When Cr3B2 (293 K) is measured, the resistivity is 116 μΩ cm. Researchers measured Cu (273 K) and found that its resistivity is 1.54 μΩ cm. Researchers measured Cu0.0464Ni0.9536 (400 K) and found that its resistivity is 18.78 μΩ cm. Researchers measured Al (99.97% pure, 293 K) and found that its resistivity is 2.66 μΩ cm. Researchers measured Au0.448Pd0.552 (60 wt% Au, 100 K) and found that its resistivity is 24.64 μΩ cm. Researchers measured W (commercially pure, 293 K) and found that its resistivity is 5.4 μΩ cm. Researchers measured Zn (electrical conductivity, 423 K) and found that its resistivity is 8.953 μΩ cm. Researchers measured ZrC0.72 (polycrystal, pressed and sintered, 298 K) and found that its resistivity is 130 μΩ cm.